Values from experiment

By experiment, one obtains for MnAu2 a Néel temperature of 363 K.
By experiment, one obtains for CoCl2(H2O)6 (C2/m, monoclinic) a Néel temperature of 2.3 K.
By experiment, one obtains for MnGeO3 (Pbca, orthorhombic pyroxene) a Néel temperature of 11 K.
By experiment, one obtains for LaCu3Fe4O12 (Im-3, A-site-ordered quadruple perovskite, coincides with Cu-Fe charge-transfer transition) a Néel temperature of 360 K.
By experiment, one obtains for UNiAl (P-62m, ZrNiAl type) a Néel temperature of 19 K.
Measurements on U2N2P (P-3m1) yield a Néel temperature of 366 K.
By experiment, one obtains for Fe1.14Te (incommensurate spiral order, with simultaneous structural transition) a Néel temperature of 63 K.
Measurements on CeP yield a Néel temperature of 9 K.
By experiment, one obtains for SrFeO2.97 a Néel temperature of 130 K.
By experiment, one obtains for UPdIn (P-62m, ZrNiAl type, incommensurate order; second magnetic transition at 8.5 K) a Néel temperature of 21 K.
Measurements on DyCo2Si2 (polycrystal) yield a Néel temperature of 19 K.
By experiment, one obtains for Mn0.34Pd0.66 a Néel temperature of 290 K.
Measurements on Eu3O4 yield a Néel temperature of 5 K.
By experiment, one obtains for PrH2 (Fm-3m, fluorite type) a Néel temperature of 3.35 K.
Measurements on FeCl2(H2O)4 yield a Néel temperature of 1.1 K.
By experiment, one obtains for CoCl2 a Néel temperature of 24.7 K.
Measurements on TbMn2 (Fd-3m, C15 Laves, approximate) yield a Néel temperature of 40 K.
Measurements on CePd2Sn2 yield a Néel temperature of 0.5 K.
Measurements on Tm (approximate, fields below 27 kOe) yield a Néel temperature of 55 K.
By experiment, one obtains for K2CoF4 (K2NiF4 type) a Néel temperature of 107.8 K.
By experiment, one obtains for KMn0.25Ni0.75F3 (Mn fraction 0.25 ± 0.05, possible concentration gradient) a Néel temperature of 229 K.
By experiment, one obtains for CoO (powder, rock-salt) a Néel temperature of 292.5 K.
By experiment, one obtains for LuFeO3 (orthoferrite, canted antiferromagnet, printed as Tc) a Néel temperature of 623 K.
Measurements on Eu (Im-3m, bcc) yield a Néel temperature of 90.4 K.